Values from experiment

| composition | resistivity [μΩ cm], lab-measured |
|---|---|
| MoB2 | 30 |
| Mg2Pb (298 K) | 201.7 |
| Mo0.885W0.115 (probably heavily worked wire, 293 K) | 7.6 |
| MoB (β, 298 K) | 25 |
| YBa2Cu3O7 (in the basal plane, 300 K) | 250 |
| Ru (conductivity, rounded, 298 K) | 6.6667 |
| Rh (Fm-3m, fcc, 273 K) | 4.33 |
| Nb (473 K) | 25 |
| As (291 K) | 37.6 |
| Nb0.35Ti0.65 (polycrystal, annealed 1000 C, water quenched, 300 K) | 90 |
| Nb0.92W0.08 | 22 |
| Zr (polycrystal, 973.2 K) | 125 |
| TiC (293 K) | 53 |
| Ho (hexagonal, along c, 298 K) | 54.2 |
| ZrC (cubic) | 42 |
| Ba (polycrystal, 900 K) | 216 |
| AlAg2 (298 K) | 29.7 |
| Rh (ccp, 273 K) | 4.33 |
| YBa2Cu3O7 (film, at 87 GHz; oxygen content 7-δ, δ not stated; unirradiated epitaxial film, in the basal plane, 100 K) | 80 |
| Co68B24C8 (amorphous, 298 K) | 117 |
| Pb (Fm-3m, fcc, ideal resistivity, impurity part subtracted, 273.15 K) | 19.3 |
| La (273 K) | 59 |
| Zr (high-purity crystal bar, 293 K) | 44.1 |
| Zr3Ge | 142 |
| Nb0.5Zr0.5 (polycrystal, alloy wire, 200 K) | 59 |
| Fe (commercially pure (Armco or Norway) iron, approximate average) | 10.7 |
| Na (298 K) | 4.75 |
| Ba | 30.3 |
| Ni (film, electroplated, 100 um thick, 298 K) | 7.3 |
| Pt0.78Rh0.22 (composition converted from 13 wt% Rh, 293 K) | 19 |
| Bi (soft, 273 K) | 108 |
| Fe (α, ideal pure strain-free limit, residual resistivity subtracted, 273 K) | 8.71 |